{"formula": "KNbO3 (perovskite, cubic to tetragonal)", "source": "experimental", "ferroelectric Curie temperature [°C]": 435}
{"formula": "((K0.5Na0.5)(Nb0.965Sb0.035)O3)0.96(CaZrO3)0.01((Bi0.5K0.5)HfO3)0.03 (ceramic, 001-textured, F001 98%)", "source": "experimental", "ferroelectric Curie temperature [°C]": 242}
{"formula": "BaTiO3 (ceramic, doped with 2.5 mol% CeO2, approximate)", "source": "experimental", "ferroelectric Curie temperature [°C]": 40}
{"formula": "Pb0.95Sr0.05(Zr0.52Ti0.44Ni0.04)O3 (ceramic)", "source": "experimental", "ferroelectric Curie temperature [°C]": 330}
{"formula": "Bi0.36Pb0.64Sc0.3564Zr0.0036Ti0.64O3 (ceramic, perovskite)", "source": "experimental", "ferroelectric Curie temperature [°C]": 420}
{"formula": "PbZr0.65Ti0.35O3 (ceramic, permittivity maximum at 10 kHz)", "source": "experimental", "ferroelectric Curie temperature [°C]": 369}
{"formula": "BaTiO3 (approximate, KF-flux-grown crystals)", "source": "experimental", "ferroelectric Curie temperature [°C]": 120}
{"formula": "(K0.5Na0.5)0.95Li0.05Nb0.93Sb0.07O3 (ceramic, 001-textured, F001 91%)", "source": "experimental", "ferroelectric Curie temperature [°C]": 314}
{"formula": "Pb0.92Ba0.08Nb2O6 (ceramic, approximate, co-doped with Fe, W, La and Nb)", "source": "experimental", "ferroelectric Curie temperature [°C]": 500}
{"formula": "Ba0.81Ca0.19TiO3 (ceramic)", "source": "experimental", "ferroelectric Curie temperature [°C]": 110}
{"formula": "LiTaO3 (grown with Li2O/Ta2O5 mole ratio 0.95)", "source": "experimental", "ferroelectric Curie temperature [°C]": 600}
{"formula": "Ba0.7Sr0.3TiO3 (ceramic, tetragonal perovskite, sintered at 1450 C, at 1 kHz, diffuse transition)", "source": "experimental", "ferroelectric Curie temperature [°C]": 34}
{"formula": "BaTiO3 (approximate, cubic to tetragonal)", "source": "experimental", "ferroelectric Curie temperature [°C]": 130}
{"formula": "LiNbO3 (doped with 5.32 mol% Mg, congruent Li/Nb 0.946)", "source": "experimental", "ferroelectric Curie temperature [°C]": 1210}
{"formula": "Cd2FeNbO6 (pyrochlore type)", "source": "experimental", "ferroelectric Curie temperature [°C]": -153}
{"formula": "Ba0.85Ca0.15Zr0.1Ti0.9O3 (ceramic)", "source": "experimental", "ferroelectric Curie temperature [°C]": 85}
{"formula": "PbZr0.51Ti0.47Li0.005Nb0.015O3 (ceramic)", "source": "experimental", "ferroelectric Curie temperature [°C]": 380}
{"formula": "BaTiO3 (zero-field transition temperature)", "source": "experimental", "ferroelectric Curie temperature [°C]": 108}
{"formula": "SrBi2Ta2O9 (ceramic, approximate)", "source": "experimental", "ferroelectric Curie temperature [°C]": 280}
{"formula": "Pb3MgNb2O9", "source": "experimental", "ferroelectric Curie temperature [°C]": -15}
{"formula": "SbSI (most quoted value, first-order transition)", "source": "experimental", "ferroelectric Curie temperature [°C]": 22}
{"formula": "Co3B7O13I (boracite)", "source": "experimental", "ferroelectric Curie temperature [°C]": -81}
{"formula": "PbZr0.62Ti0.38O3 (ceramic, sintered in air)", "source": "experimental", "ferroelectric Curie temperature [°C]": 368}
{"formula": "Na0.5K0.485Bi0.015Nb0.97Ti0.03O3 (ceramic)", "source": "experimental", "ferroelectric Curie temperature [°C]": 375}
{"formula": "Ba0.54Sr0.46Nb2O6 (on cooling, doped with 1.0 wt% La2O3)", "source": "experimental", "ferroelectric Curie temperature [°C]": 84}
{"formula": "Li0.08(Na0.48K0.48)0.92NbO3 (ceramic)", "source": "experimental", "ferroelectric Curie temperature [°C]": 468}
{"formula": "K2Sr9Nb20O60 (tetragonal tungsten bronze)", "source": "experimental", "ferroelectric Curie temperature [°C]": 120}
{"formula": "(K0.48Na0.52)0.96Li0.04Nb0.85Ta0.15O3 (ceramic, perovskite)", "source": "experimental", "ferroelectric Curie temperature [°C]": 354}
{"formula": "BaTiO3 (tetragonal, tetragonal to cubic on heating)", "source": "experimental", "ferroelectric Curie temperature [°C]": 120}
{"formula": "PbBi5Ti4FeO18 (approximate)", "source": "experimental", "ferroelectric Curie temperature [°C]": 550}
{"formula": "Ba4.23Na1.77Nb9.77Ti0.23O30", "source": "experimental", "ferroelectric Curie temperature [°C]": 510}
{"formula": "NaH3(SeO3)2", "source": "experimental", "ferroelectric Curie temperature [°C]": -79}